By experiment, one obtains for RbAl(SO4)2(H2O)12 (at 22000 nm, alum) a reflectance of 6.4 %. By experiment, one obtains for FeS2 (Pa-3, pyrite, white light) a reflectance of 54.5 %. By experiment, one obtains for CuFeSe2 (Pm-3m, at 400 nm, eskebornite, R1, minimum polarisation) a reflectance of 23.5 %. By experiment, one obtains for Ag3AuSe2 (at 640 nm, fischesserite, Rmax, average of two) a reflectance of 25 %. Measurements on Au (at 541 nm, native gold, fineness 1000) yield a reflectance of 71.6 %. By experiment, one obtains for Cr (at 10870 nm, polished, hemispherical, 298 K) a reflectance of 95 %. By experiment, one obtains for V7S8 (P3221, at 640 nm, eliopoulosite, natural mineral, e' ray (partial extraordinary, not exactly along c)) a reflectance of 43.8 %. Measurements on Ti1.91Zr0.08Fe0.27Mg0.10Cr0.25Al0.07Ca0.12Si0.02O5 (at 640 nm, 30 um lunar mineral grain, optically isotropic section, composition from microprobe) yield a reflectance of 16.1 %. Measurements on W (at 600 nm, polished) yield a reflectance of 51 %. By experiment, one obtains for MoS2 (at 590 nm, molybdenite, along c) a reflectance of 20.9 %. Measurements on Se (P3121, at 620 nm, trigonal, along c) yield a reflectance of 36.3 %. Measurements on Ni (at 388 nm, electrolytically etched, 298 K) yield a reflectance of 51.2 %. By experiment, one obtains for KBr (at 63000 nm, residual-ray band) a reflectance of 18 %. Measurements on Au (at 625 nm, native gold, mean of measurements, polished) yield a reflectance of 81 %. By experiment, one obtains for Al (at 10000 nm, optically smooth, normal incidence, 298 K) a reflectance of 99 %. Measurements on KFe2S3 (Cmcm, at 700 nm, rasvumite, R1, polished section) yield a reflectance of 20.7 %. By experiment, one obtains for Ta (at 400 nm, polished surface, 293 K) a reflectance of 29 %. Measurements on CaF2 (at 82000 nm, fluorite) yield a reflectance of 19.7 %. By experiment, one obtains for Mn7SiO12 (I41/acd, at 580 nm, braunite, R1, lower of two polarised values) a reflectance of 19 %. By experiment, one obtains for CuNiSbS3 (P212121, at 400 nm, lapieite, R1, polished section) a reflectance of 33.4 %. By experiment, one obtains for AgAsS2 (C2/c, at 640 nm, smithite, R1, lower polarised reflectance) a reflectance of 31 %. Measurements on Mn3O4 (hausmannite, white light, natural mineral, mean value) yield a reflectance of 17.5 %. Measurements on CaMn2O4 (at 470 nm, marokite, maximum of anisotropic reflectance, polished section) yield a reflectance of 19.7 %. Measurements on FeAsS (at 580 nm, arsenopyrite, along c) yield a reflectance of 51.8 %.